Experimental results

By experiment, one obtains for MgAl2O4 (Fd-3m, spinel, 298.15 K) a formation enthalpy of -552.6 kcal/mol.